Values from experiment

Experiment gives Fe2O3 (R-3c, powder, hematite, relative to alpha-Fe at room temperature; natural hematite in red ochre, for Fe, 298 K) an isomer shift of 0.37 mm/s.